Laboratory data

formula	unit cell (experimental)
ZnSO4(H2O)1 (monoclinic)	a = 7.508 Å, b = 7.587 Å, c = 6.936 Å
CdMg(CO3)2 (cation-disordered, hexagonal axes)	a = 4.775 Å, c = 15.678 Å
SmNi0.72Ga1.28 (KHg2 type)	a = 7.07 Å, b = 4.35 Å, c = 7.46 Å
Na2La(SiO4)(OH) (orthorhombic, Pnma)	a = 9.72 Å, b = 7.57 Å
Ni51.7Mn27.7Ga20.6 (NM martensite, tetragonal cell in cubic parent axes)	a = 5.476 Å, c = 6.568 Å
SmMnO3 (orthorhombic)	c = 7.483 Å
Ti3Al (P63/mmc, DO19)	a = 5.78 Å, c = 4.63 Å
Li3NbO4 (powder, cubic)	a = 8.433 Å
Ca11GaSb9 (orthorhombic, 130 K)	a = 11.805 Å, b = 12.463 Å, c = 16.651 Å
Nb3Sn (Pm-3n, Cr3Si type, 75 at.% Nb)	a = 5.289 Å
FeAs2 (orthorhombic)	a = 5.3 Å, b = 5.981 Å, c = 2.882 Å
La3Ga5SiO14 (langasite)	a = 8.162 Å, c = 5.087 Å